Laboratory data

Ca4.306Mn1.130Fe0.559Al0.024Si5.985O18 (at 589 nm, bustamite, middle principal value) | measured | refractive index 1.663
Na0.8Ca0.2Al1.2Si2.8O8 (at 589 nm, plagioclase (oligoclase), middle principal value) | measured | refractive index 1.543
BaTiO3 (at 632.8 nm, tetragonal, melt-grown, along c, 298 K) | measured | refractive index 2.3637
CaAl2Si2O8 (at 589 nm, anorthite, natural, 98 mol% anorthite, greatest principal value) | measured | refractive index 1.5885
Na2SiO3(H2O)5 (at 589 nm, middle principal value) | measured | refractive index 1.454
CoSO4(H2O)7 (at 589 nm, middle principal value) | measured | refractive index 1.482
BeAl2O4 (Pnma, at 589 nm, chrysoberyl, least principal value) | measured | refractive index 1.747
MgSiO3 (at 589 nm, enstatite, greatest principal value) | measured | refractive index 1.658
NH3OHAl(SO4)2(H2O)12 (at 589 nm) | measured | refractive index 1.4642
MgF2 (at 590 nm, along c) | measured | refractive index 1.3894
CdTe (film, at 850 nm) | measured | refractive index 2.996
Al2O3 (at 694.3 nm, ruby, doped with 0.05 wt% Cr3+, in the basal plane) | measured | refractive index 1.763